Values from experiment

## BaCl2(H2O)2 (at 589 nm, least principal value)
Measured results
refractive index: 1.6

## CdTe (film, indicative value, depends on deposition)
Measured results
refractive index: 2.7

## Pb2SO5 (at 589 nm, lanarkite, least principal value)
Measured results
refractive index: 1.9

## GaP (at 540 nm, cubic (-43m))
Measured results
refractive index: 3.5